Measurements on PbSe (Fm-3m, NaCl type, direct, at L, 300 K) yield a band gap of 0.28 eV.

By experiment, one obtains for Si (Fd-3m, cubic, 300 K) a band gap of 1.09 eV.

Measurements on AlP (zincblende, indirect, 300 K) yield a band gap of 2.41 eV.

By experiment, one obtains for ZnFe2O4 a band gap of 1.96 eV.

Measurements on CuGaSe2 (I-42d, film, chalcopyrite, solar cell absorber layer) yield a band gap of 1.67 eV.

Measurements on Sn3SbSe2I5 yield a band gap of 1.66 eV.

Measurements on GaP (298 K) yield a band gap of 2.18 eV.

By experiment, one obtains for Mg2Sn (298 K) a band gap of 0.21 eV.

By experiment, one obtains for ZnO (Al-doped n-type, approximate) a band gap of 3.3 eV.

Measurements on GaP (cubic, indirect, 4.2 K) yield a band gap of 2.35 eV.

By experiment, one obtains for AgInGeSe4 (tetragonal) a band gap of 1.58 eV.

Measurements on WS2 (bulk, indirect) yield a band gap of 1.4 eV.

By experiment, one obtains for InSb (F-43m, zincblende, direct, thermal gap, 300 K) a band gap of 0.17 eV.

By experiment, one obtains for Ba4Ge2PbS8Br2 (orthorhombic) a band gap of 2.05 eV.

By experiment, one obtains for CuCl (direct, at liquid helium temperature, 4.2 K) a band gap of 3.4 eV.

By experiment, one obtains for InSe (ε and β, direct, approximate, 298 K) a band gap of 1.25 eV.

Measurements on AgF (indirect) yield a band gap of 2.8 eV.

By experiment, one obtains for AlAs (film, Zn-doped LPE layer, up to 5e18 cm-3, surface photovoltage) a band gap of 2.16 eV.

By experiment, one obtains for Zn3P2 a band gap of 1.6 eV.

Measurements on Ga0.5In0.5P (film, completely disordered alloy, grown by MOCVD, 300 K) yield a band gap of 1.9 eV.

By experiment, one obtains for CuInSe2 (I-42d, chalcopyrite, at Gamma, 298 K) a band gap of 1.0 eV.

Measurements on Pb2VO2(SeO3)2Cl (monoclinic) yield a band gap of 2.41 eV.

By experiment, one obtains for Cu2ZnSiSe4 (wurtz-kesterite, direct) a band gap of 2.22 eV.

Measurements on In0.49Ga0.51P yield a band gap of 1.84 eV.